| formula | activation energy of diffusion [eV], experimental |
|---|---|
| Ni0.62Cr0.38 (fcc, for Cr, 1163 to 1633 K) | 2.54 |
| Zn (P63/mmc, hcp, self-diffusion, for Zn, along c) | 0.95 |
| CdS (high Cd pressure, via S vacancies, for S) | 1.9 |
| Si (interstitial carbon only, for C) | 0.88 |
| Fe (α, for Fe) | 2.87 |
| KCl (from mobility, for Cu) | 1.3098 |
| Ni (through the grains (volume diffusion), for Sn) | 2.5151 |
| AlSb (for Al, 843 to 893 K) | 1.88 |
| Si (interstitial Fe, from FeB re-pairing kinetics, for Fe) | 0.68 |
| GaAs (interstitial diffusion, for Li) | 1 |
| CsBr (for Br, 688 to 803 K) | 1.42 |
| Ni (for Ni) | 2.8967 |
| CdS (high S pressure, via neutral S interstitials, for S) | 2.1 |
| Nb (for D, 190 to 330 K) | 0.125 |
| LiCoO2 (ceramic, layered, approximate, common value for all Li contents studied, up to 500 C, for Li) | 0.8 |
| Si (amorphous, film, hydrogenated a-Si:H, effective diffusion coefficient from diffusion-reaction analysis, two temperatures, for D, 453 to 533 K) | 1.2 |
| ZnSe (for Cd, 973 to 1223 K) | 1.87 |
| Ge (apparent diffusivity, dissociative mechanism, for Ni) | 0.91 |
| AgBr (for Ag, 523 to 618 K) | 0.97 |
| La1.85Sr0.15CuO4 (tetragonal, for O, in the basal plane, 873 to 1173 K) | 0.84 |
| Cu (for Cu, 958 to 1335 K) | 2.0442 |
| Fe (Im-3m, bcc, for Fe) | 2.5542 |
| BaO (component attributed to Ba vacancies, for Ba, 603 to 1353 K) | 0.3 |
| GaAs (for S, 700 to 1250 K) | 1.86 |
| Cu (self-diffusion, for Cu) | 2.1 |
| Si (apparent diffusivity, dissociative mechanism, for Au) | 3.11 |
| NaCl (for Ca, 892 to 1010 K) | 1.15 |
| GaAs (for Au, 700 to 1250 K) | 0.999 |
| Si (interstitial, for Na) | 0.76 |
| SiO2 (amorphous, film, Sb2O5 vapour source, for Sb) | 8.75 |
| Nb (dilute limit, below 250 K, for H) | 0.068 |
| Si (for S, 1248 to 1473 K) | 1.83 |